Experimental results

Experiments find that Cu3(OH)2(CO3)2 (P21/c, azurite, 298 K) has a density of 3.8 g/cm³.
Experiments find that KO2 (293 K) has a density of 2.2 g/cm³.
Experiments find that Ba3.14Bi2.39Sn0.61S8 (orthorhombic, calculated from X-ray cell) has a density of 5.4 g/cm³.
Experiments find that BaSi2O5 (sanbornite) has a density of 3.7 g/cm³.
Experiments find that Na6Mg(SO4)4 (P21/c, vanthoffite) has a density of 2.7 g/cm³.
Experiments find that Pb3O4 (minium) has a density of 8.9 g/cm³.
Experiment gives NbC (face-centred cubic) a density of 7.8 g/cm³.
Experiments find that MnS (Fm-3m, rock salt, 298 K) has a density of 4.1 g/cm³.
Experiments find that GaN (298 K) has a density of 6.1 g/cm³.
Experiments find that Tl4Sn5S12 (triclinic, calculated from X-ray cell) has a density of 5.6 g/cm³.
Experiments find that Cu2SiTe3 (cubic, calculated from X-ray cell) has a density of 5.7 g/cm³.
Experiments find that Sr3Al12Nd10Si18O18N36 (cubic, calculated from lattice parameter) has a density of 4.7 g/cm³.
Experiment gives SiO2 (amorphous, vitreous silica after neutron irradiation, 5e19 nvt, 293 K) a density of 2.3 g/cm³.
Experiment gives Ag (given as specific gravity) a density of 10 g/cm³.
Experiments find that BaNa4Ti2B2Si10O30 (C2/m, leucosphenite, calculated from unit cell) has a density of 3.1 g/cm³.
Experiments find that MgCO3 (R-3c, magnesite, specific gravity, commercial pigment or extender grade) has a density of 3 g/cm³.
Experiment gives CdTe (F-43m, zincblende, 300 K) a density of 5.9 g/cm³.
Experiment gives CaTiO3 (Pnma, perovskite) a density of 4 g/cm³.
Experiment gives RbBH4 (cubic) a density of 1.9 g/cm³.
Experiments find that KO2 (calculated from lattice constants) has a density of 2.1 g/cm³.
Experiment gives PbCl2 (orthorhombic, X-ray density, 298 K) a density of 5.8 g/cm³.
Experiment gives Eu0.556Mg0.67Al10.33O17 (β''-Al2O3) a density of 3.6 g/cm³.
Experiment gives CaO (298 K) a density of 3.4 g/cm³.
Experiments find that Sn (β (white, body-centred tetragonal)) has a density of 7.3 g/cm³.
Experiment gives Al2(SO4)3(H2O)18 (alunogen, 298 K) a density of 1.8 g/cm³.
Experiment gives Co(NO3)2(H2O)6 (288 to 298 K) a density of 1.9 g/cm³.
Experiments find that KAl2Si3BO10(OH)2 (C2/c, boromuscovite 2M1) has a density of 2.9 g/cm³.
Experiment gives Cs6Mo24Se26 (R-3, X-ray density from lattice parameters) a density of 6.2 g/cm³.
Experiments find that Mn5H2(PO4)4(H2O)4 (hureaulite, natural, some Fe for Mn) has a density of 3.1 g/cm³.
Experiment gives MnSiO3 (rhodonite, 298 K) a density of 3.7 g/cm³.
Experiment gives NaBr (cubic, 290.65 K) a density of 3.2 g/cm³.
Experiment gives Na2C2 (288 K) a density of 1.6 g/cm³.